Measured properties

| formula | unit cell, experimental |
|---|---|
| NH4NO3 (orthorhombic, stable -18 to 32 C) | a = 4.96 Å, b = 5.45 Å, c = 5.75 Å |
| PrO2 (Fm-3m, fluorite) | a = 5.394 Å |
| Ba0.78Cs0.22BiO3 (Pm-3m, cubic perovskite, 298 K) | a = 4.341 Å |
| NaAlSi3O8 (high albite) | a = 8.161 Å, b = 12.875 Å, c = 7.11 Å |
| TbFeO3 | a = 5.326 Å, b = 5.602 Å, c = 7.635 Å |
| CdCsP3O9 (orthorhombic, Pmcn setting) | a = 7.507 Å, b = 12.68 Å, c = 9.533 Å |
| Ba3YbInS6 (R-3c, K4CdCl6 type) | a = 12.056 Å, c = 13.713 Å |
| Ga0.897Sb0.103N (P63mc, film, wurtzite) | a = 3.2 Å, c = 5.21 Å |
| HgTe (cF8) | a = 6.45 Å |
| Sn0.95Mn0.05O2 (P42/mnm, film, rutile, sol-gel film on FTO glass, annealed at 400 C) | a = 4.763 Å |
| In2Te3 (β) | a = 6.14 Å |
| Li2TiO3 (Fm-3m, disordered NaCl type) | a = 4.136 Å |
| Ba3MgNb2O9 (ceramic, hexagonal perovskite, 298 K) | a = 5.776 Å, c = 7.089 Å |
| Pr2O2Se (P-3m1, hexagonal La2O3 type) | a = 4.009 Å, c = 7.031 Å |
| LiMnPO4 (olivine) | a = 6.1 Å, b = 10.46 Å, c = 4.744 Å |
| K2RbC60 (fcc) | a = 14.243 Å |
| GdNi4Au (F-43m, MgSnCu4 type) | a = 7.136 Å |
| Mn2P (P-62m, Fe2P type) | a = 6.074 Å, c = 3.454 Å |
| Ba(Pr0.5Ta0.5)O3 (perovskite) | a = 4.27 Å |
| Ce2C3 (I-43d, Pu2C3 type, cubic) | a = 8.448 Å |
| HoPo (Fm-3m, NaCl type, 298 K) | a = 6.2 Å |
| ICl (β) | a = 8.883 Å, b = 8.4 Å, c = 7.568 Å |
| LiOH (P4/nmm, B10 type) | a = 3.56 Å, c = 4.34 Å |
| U33Fe12Ni55 (P63/mmc, MgNi2 type) | a = 4.971 Å, c = 16.423 Å |
| Na3Li3Ti2F12 (Ia-3d, powder, garnet) | a = 12.498 Å |
| Ho2Ni2Al (Mo2NiB2 type) | a = 5.388 Å, b = 8.337 Å, c = 4.172 Å |
| HfC (Fm-3m, NaCl type) | a = 4.643 Å |
| Sr(Ca0.33Ta0.67)O3 (hexagonal ordered perovskite, Ba(Sr0.33Ta0.67)O3 structure) | a = 5.764 Å, c = 7.096 Å |
| Mn3O4 (ceramic, hausmannite (tetragonally distorted spinel), face-centred spinel-type cell) | a = 8.14 Å, c = 9.45 Å |
| Sr1.95Eu0.05Si5N8 (powder) | a = 5.709 Å, b = 6.812 Å, c = 9.337 Å |
| LuVO4 (I41/amd, zircon-type, 296 K) | a = 7.024 Å, c = 6.229 Å |
| Sb2S3 (stibnite, Pnma) | a = 11.302 Å, b = 3.834 Å, c = 11.222 Å |